Values from experiment

HoRh (Pm-3m, for Ho) by measurement -> effective paramagnetic moment 10.4 μB
KCuCl3 (P21/c, for Cu, 298 K) by measurement -> effective paramagnetic moment 1.98 μB
K2BaCo(NO2)6 (for Co, 300 K) by measurement -> effective paramagnetic moment 1.88 μB